Reported measurements

As measured, Fe2O3 (R-3c, hematite, mineral specific gravity) is found to have a density of 5.26 g/cm³.